Laboratory data

Researchers measured Li10SiP2S12 (for Li) and found that its activation energy of ionic conduction is 19.5 kJ/mol.
Researchers measured (ZrO2)0.971(Sc2O3)0.029 (ceramic, tetragonal, for O) and found that its activation energy of ionic conduction is 62 kJ/mol.
When Li10GeP2S12 (Li10GeP2S12 type, for Li, 173 to 373 K) is measured, the activation energy of ionic conduction is 24 kJ/mol.
When (ZrO2)0.92(Y2O3)0.08 (ceramic, cubic, for O) is measured, the activation energy of ionic conduction is 70 kJ/mol.
When TlAl11O17 (β-alumina, approximate value, for Tl) is measured, the activation energy of ionic conduction is 35 kJ/mol.
When Na4.15Sm0.5P0.35Si2.65O9 (ceramic, Na5YSi4O12 type (N5), grain contribution, glass-ceramic crystallized at 900 C, nominal composition, for Na, 298 to 623 K) is measured, the activation energy of ionic conduction is 15.8 kJ/mol.
Researchers measured Na3.9Y0.6P0.3Si2.7O9 (ceramic, N5-type (Na5YSi4O12 type), grain conductivity in glass-ceramic, for Na) and found that its activation energy of ionic conduction is 26.6 kJ/mol.
When (CeO2)0.95(CaO)0.05 (Fm-3m, fluorite, for O) is measured, the activation energy of ionic conduction is 80 kJ/mol.
When La0.9Sr0.1Al0.9Mg0.1O3 (ceramic, perovskite, partial ionic conductivity, in air, acceptor-doped, oxygen-deficient O(3-delta), for O, 1073 K) is measured, the activation energy of ionic conduction is 87 kJ/mol.
Researchers measured Li9.81Sn0.81P2.19S12 (LGPS type, for Li) and found that its activation energy of ionic conduction is 24.5 kJ/mol.
When Li10Ge0.5Sn0.5P2S12 (Li10GeP2S12 type, for Li) is measured, the activation energy of ionic conduction is 24 kJ/mol.
Researchers measured NaAl11O17 (P63/mmc, β-alumina, for Na, in the basal plane) and found that its activation energy of ionic conduction is 15.8 kJ/mol.
Researchers measured Na3.9Sm0.6P0.3Si2.7O9 (ceramic, Na5SmSi4O12 type (N5), grain conductivity, unimplanted glass-ceramic, for Na, 298 to 623 K) and found that its activation energy of ionic conduction is 17.9 kJ/mol.
Researchers measured NaCl (intrinsic) and found that its activation energy of ionic conduction is 169 kJ/mol.
Researchers measured (ZrO2)0.92(Y2O3)0.08 (fluorite, for O) and found that its activation energy of ionic conduction is 96 kJ/mol.
Researchers measured Li3.25Ge0.25P0.75S4 (thio-LISICON, for Li) and found that its activation energy of ionic conduction is 20 kJ/mol.
When NH4IO3(HIO3)2 (for H) is measured, the activation energy of ionic conduction is 46 kJ/mol.
When (CeO2)0.9(Gd2O3)0.1 (for O, 773 to 973 K) is measured, the activation energy of ionic conduction is 70 kJ/mol.
Researchers measured AgAl11O17 (P63/mmc, beta alumina, from Arrhenius fit of conductivity times T, for Ag, 298 to 1073 K) and found that its activation energy of ionic conduction is 16.6 kJ/mol.
When Li5La3Bi2O12 (polycrystal, garnet-related, for Li) is measured, the activation energy of ionic conduction is 45 kJ/mol.
When (ZrO2)0.9(Sc2O3)0.1 (for O) is measured, the activation energy of ionic conduction is 62 kJ/mol.
Researchers measured KAl11O17 (beta alumina, from sigma*T Arrhenius fit, for K, 203 to 1093 K) and found that its activation energy of ionic conduction is 28.4 kJ/mol.
Researchers measured Li10.35Si1.35P1.65S12 (Li10GeP2S12 type, for Li) and found that its activation energy of ionic conduction is 26 kJ/mol.
Researchers measured Li6Si2O7 (amorphous, 60Li2O-40SiO2 (mol%) glass, rapid melt quenched, for Li) and found that its activation energy of ionic conduction is 48 kJ/mol.
Researchers measured Zr0.92Y0.16O2.08 (cubic, 8 mol% Y2O3, for O) and found that its activation energy of ionic conduction is 96 kJ/mol.
When LiCl (extrinsic, low-temperature region, for Li, 303 to 623 K) is measured, the activation energy of ionic conduction is 55 kJ/mol.
When Li9.6P3S12 (LGPS type, for Li) is measured, the activation energy of ionic conduction is 25 kJ/mol.
Researchers measured Ce0.9Sr0.1O1.9 (fluorite, for O) and found that its activation energy of ionic conduction is 77 kJ/mol.
Researchers measured Na0.8Fe0.8Ti0.2O2 (ceramic, O3, for Na) and found that its activation energy of ionic conduction is 33 kJ/mol.
Researchers measured Li3OCl0.5Br0.5 (for Li) and found that its activation energy of ionic conduction is 17 kJ/mol.